Measured properties

compound, source, standard entropy [J/(mol K)]
Sr (298 K), experimental, 52
BaS (298 K), experimental, 78
"Na0.676Ca0.657Al1.99Si3.01O10(H2O)2.647 (mesolite, 298 K)", experimental, 363
"FeTiO3 (ilmenite, 298 K)", experimental, 109